Measurements on UO2(OH)2 (powder, β) yield a unit cell of a = 5.635 Å, b = 6.285 Å, c = 9.919 Å.
By experiment, one obtains for Cd(OH)N3 (α, single-layer lattice) a unit cell of a = 6.18 Å, c = 7.1 Å.
Measurements on FeAs2 (löllingite) yield a unit cell of a = 2.86 Å, b = 5.26 Å.
By experiment, one obtains for MnO (rock salt) a unit cell of a = 4.444 Å.
By experiment, one obtains for AcF3 (LaF3 type) a unit cell of c = 7.53 Å.
Measurements on Ba(Ba0.5W0.5)O3 (Fm-3m, (NH4)3FeF6 type) yield a unit cell of a = 8.6 Å.
By experiment, one obtains for SrBi8Ti7O27 (film, Bi4Ti3O12-SrBi4Ti4O15 intergrowth, epitaxial 400 nm film on MgO (001)) a unit cell of c = 37.32 Å.
By experiment, one obtains for RbAlF4 (H0_8) a unit cell of a = 3.63 Å, c = 6.27 Å.
Measurements on CeAs (Fm-3m, NaCl type) yield a unit cell of a = 6.072 Å.
By experiment, one obtains for La0.57Co4Sb10.1Ge2.38 (powder, filled skutterudite) a unit cell of a = 8.95 Å.
Measurements on AuPb2 (I4/mcm, CuAl2 type) yield a unit cell of a = 7.325 Å, c = 5.655 Å.
Measurements on Cr3Ge (Pm-3n, A15) yield a unit cell of a = 4.63 Å.